Measured properties

formula & method & bulk modulus [GPa] \\
\hline
MgO (periclase, VRH aggregate from single-crystal moduli, 298 K) & experiment & 163 \\
NaCl & experiment & 24.4 \\
PbS (Fm-3m, galena, from single-crystal elastic constants, 298 K) & experiment & 62.2 \\
La (isothermal) & experiment & 24.5 \\